Measured properties

Experiment gives NH4H2PO4 (unclamped (constant stress), along c) a static permittivity of 15.5.
Experiment gives Pb0.5Ca0.5Cr0.5Nb0.5O3 (ceramic, perovskite, at microwave frequencies) a static permittivity of 43.